Experimental results

In the laboratory, Co (Fm-3m, polycrystal, β (fcc), β-phase retained at room temperature, 293 K) shows a linear thermal expansion coefficient of 12.3 10⁻⁶/K. According to lab measurements, Al2O3 (α (sapphire), along c, 298 K) has a linear thermal expansion coefficient of 5.3 10⁻⁶/K. In the laboratory, La1.5Pr0.5Ni0.45Cu0.5Al0.05O4 (ceramic, oxygen content 4+delta, 303 to 1273 K) shows a linear thermal expansion coefficient of 14 10⁻⁶/K. According to lab measurements, ZrO2 (monoclinic, 1273 K) has a linear thermal expansion coefficient of 7.01 10⁻⁶/K. In the laboratory, FeSiO3 (orthoferrosilite, along b, 297 to 1253 K) shows a linear thermal expansion coefficient of 10.9 10⁻⁶/K. According to lab measurements, Ge40S60 (amorphous) has a linear thermal expansion coefficient of 14 10⁻⁶/K. In the laboratory, CaMg0.7Al0.6Si1.7O6 (clinopyroxene, along c) shows a linear thermal expansion coefficient of 7.6 10⁻⁶/K. In the laboratory, Zr2Si (approximate value, 473 to 1273 K) shows a linear thermal expansion coefficient of 7 10⁻⁶/K.